Experimental results

Task: give the experimental result for Mo (bcc).
Answer: Poisson's ratio 0.293

Q: What Poisson's ratio has been measured for UO2 (Fm-3m, ceramic, CaF2 type)?
A: 0.325.

Q: What Poisson's ratio has been measured for Si (film, polysilicon MEMS layer, 0.5-2.0 um thick)?
A: 0.22.

Task: give the experimental result for H2O (ice).
Answer: Poisson's ratio 0.3301

Task: give the experimental result for Co2SiO4 (isotropic, derived from measured elastic moduli, 300 K).
Answer: Poisson's ratio 0.317

Task: give the experimental result for Ni (commercially pure, 99.5% Ni).
Answer: Poisson's ratio 0.31

Task: give the experimental result for Ni (polycrystal, nanocrystalline electrodeposit, grain size 96 nm).
Answer: Poisson's ratio 0.279

Q: What Poisson's ratio has been measured for Si3N4 (ceramic, X-ray elastic constant from (323) plane, hot-pressed)?
A: 0.28.